| composition | heat of adsorption [kJ/mol], experimental |
|---|---|
| Al (polycrystal, low coverage, for O2, 298 K) | 525 |
| Au (very low coverage, for Cn) | 52 |
| Rh (initial heat of chemisorption, for H2) | 109 |
| Pt ((111) face, fcc, approximate average of reported low-coverage values, for H2) | 71 |
| SiO2 (initial heat, low coverage, for C5H5N, 473 K) | 95 |
| Ni (molecular adsorption, for CO) | 125 |
| MgO (film, (100) face, initial heat at low coverage, approximate, for Pb, 298 K) | 100 |
| Fe ((100) face, α, initial, low coverage, dissociative, for H2) | 100 |